Reported measurements

TlOF (I213, cubic) | experimental | density 9.9 g/cm³
CaTiO3 (perovskite, doped synthetic) | experimental | density 4.05 g/cm³
MnO2 (pyrolusite) | experimental | density 5.06 g/cm³
ZrSi2 (theoretical (fully dense)) | experimental | density 4.9 g/cm³
Cr2TiAlC2 (ceramic) | experimental | density 5.04 g/cm³
Pm (given as specific gravity, 293 K) | experimental | density 7.264 g/cm³
NaAlSi3O8 (albite, from specific gravity) | experimental | density 2.61 g/cm³
Mg28Ge10O48 (Pbam) | experimental | density 4.09 g/cm³